Ag₂SrSiS₄ possesses a bandgap of around 2.08 eV.

Eg(PbGeS₃) = 2.57 eV.

The bandgap of CoPS is 0.4 eV.

The bandgap in Pb₃Sb₈S₁₅ amounts to 1.6 eV.